Experiments find that TiO2 (P42/mnm, powder, rutile, unchanged by surface grafting with 0.05% Fe, diffuse reflectance) has an optical gap of 3.0 eV. Experiment gives CuCrO2 (film, 2e+19 carriers per cm³, Mg-doped, p-type, 298 K) an optical gap of 3.11 eV. Experiment gives C (amorphous, film, unhydrogenated a-C; varies with preparation, Tauc plot) an optical gap of 0.5 eV. Experiments find that ZnFe2O4 has an optical gap of 1.91 eV. Experiments find that GaP (approximate, absorption edge extrapolation, optical absorption) has an optical gap of 2.36 eV. Experiment gives Ga2O3 (film, e-beam evaporated under oxygen, on fused silica) an optical gap of 5.04 eV. Experiments find that ZnO (film, Li-doped, sol-gel, low end of 300-600 C annealing, transmittance first derivative) has an optical gap of 3.28 eV. Experiment gives CdSe (film, approximate effective gap, painted layer annealed with ZnCl2 flux, photocurrent spectral response) an optical gap of 1.75 eV. Experiment gives Li2CdGeS4 (powder, direct, diffuse reflectance) an optical gap of 3.15 eV. Experiment gives Ga0.6In0.4P (film, approximate, 3.5-4 nm film made by ion implantation on GaP(111), optical absorption) an optical gap of 1.85 eV. Experiment gives CdS (film, cubic (zincblende), chemical bath deposited on ITO, annealed in H2 at 250 C, optical transmission and reflection, 298 K) an optical gap of 2.37 eV. Experiment gives CdSc2S4 (Fd-3m, spinel, optical absorption) an optical gap of 2.3 eV. Experiments find that ZnO (film, direct, sol-gel film calcined at 450 C, UV-Vis transmittance, 298 K) has an optical gap of 3.29 eV. Experiments find that Bi2S3 (film, RF-sputtered, annealed 1 h in sulfur at 200 °C, Tauc plot) has an optical gap of 2.03 eV. Experiments find that LaGdCuO4 (charge-transfer exciton absorption peak energy, reflectivity, in the basal plane, 290 K) has an optical gap of 1.8 eV. Experiment gives HfO2 (film, ALD film, Tauc extrapolation, spectroscopic ellipsometry) an optical gap of 5.6 eV.